Reported measurements

When Ta2N (298 K) is measured, the formation enthalpy is -272 kJ/mol.
Researchers measured NbC (298 K) and found that its formation enthalpy is -138 kJ/mol.
When SiO2 (alpha-cristobalite, 298 K) is measured, the formation enthalpy is -907 kJ/mol.
Researchers measured BaUO4 and found that its formation enthalpy is -2000 kJ/mol.
Researchers measured Al2Si4O10(OH)2 (pyrophyllite, 298.15 K) and found that its formation enthalpy is -5640 kJ/mol.
Researchers measured MgSiO3 (R-3, ilmenite, 298 K) and found that its formation enthalpy is -1490 kJ/mol.
Researchers measured PbSe and found that its formation enthalpy is -100 kJ/mol.
When SO3 (β, 298 K) is measured, the formation enthalpy is -450 kJ/mol.
When Sb4O6 (298.15 K) is measured, the formation enthalpy is -1440 kJ/mol.
When Zn2SiO4 (298 K) is measured, the formation enthalpy is -1640 kJ/mol.
Researchers measured CdO (Fm-3m, monteponite, 298 K) and found that its formation enthalpy is -258 kJ/mol.
Researchers measured H2SeO4 (298 K) and found that its formation enthalpy is -530 kJ/mol.